Hf (at 2384 nm, in the basal plane) | lab-measured | reflectance 72.3 %